Zr4Al3 is a metal ($E_g$ = 0 eV). The gap of Zr5Si3 is 0 eV, as it is metallic.